Laboratory data

| compound | thermal conductivity [W/(m K)], measured |
|---|---|
| Zn (373 K) | 109 |
| Pb (300 K) | 33 |
| K (solid at the melting point) | 98 |
| Fe (Armco iron, 99.92% pure, 83 K) | 170 |
| Al2O3 (film, 293 K) | 34 |
| Al23O27N5 (ALON) | 13 |
| HfC (273 K) | 29 |
| Ba2YbAlO5 (approximate value, 298 K) | 1.4 |